Experiments find that Dy (P63/mmc, hP2-Mg type, to hR9-Sm type, 298 K) has a transition pressure of 7 GPa.
Experiments find that Ni2SiO4 (olivine, to spinel, 1270 K) has a transition pressure of 3.1 GPa.
Experiments find that C (film, hexalayer graphene, to h-diamane (sp3), exfoliated six-layer film, onset on compression, 298 K) has a transition pressure of 21 GPa.
Experiment gives GaSb (F-43m, zincblende, to white-tin structure) a transition pressure of 8 GPa.
Experiments find that Mg2SiO4 (α (olivine), to β (modified spinel), 1273 K) has a transition pressure of 12 GPa.
Experiments find that CaF2 (Pnma, orthorhombic α, reverse transition to cubic fluorite β phase, decreasing pressure (hysteresis), 300 K) has a transition pressure of 3.5 GPa.
Experiment gives Ce (fcc, from collapsed fcc to body-centred monoclinic) a transition pressure of 5.3 GPa.
Experiments find that Bi (R-3m, A7, to Bi-II, strongly distorted simple cubic) has a transition pressure of 2.5 GPa.
Experiments find that KCN (between modifications I and II, 353 K) has a transition pressure of 0.47 GPa.
Experiment gives Ce (body-centred monoclinic, to body-centred tetragonal) a transition pressure of 12 GPa.
Experiments find that Ni24.25Co24.25Fe24.25Cr24.25Pd3 (fcc, to hcp, onset on compression, sluggish) has a transition pressure of 21 GPa.
Experiment gives Sm (hP4 (La type), to hR8 (Pr type), structure uncertain, 298 K) a transition pressure of 11 GPa.
Experiments find that SiC (F-43m, 3C (zinc-blende, B3), to rocksalt (B1), laser-heated) has a transition pressure of 62 GPa.
Experiment gives NdVO4 (I41/amd, zircon, to monazite, approximate, irreversible, on compression, 298 K) a transition pressure of 5 GPa.
Experiments find that CdAl2Se4 (I-4, defect chalcopyrite, to disordered NaCl type, on compression) has a transition pressure of 9.6 GPa.
Experiment gives GaP (F-43m, zincblende, to site-disordered Cmcm, on pressure increase, 298 K) a transition pressure of 23 GPa.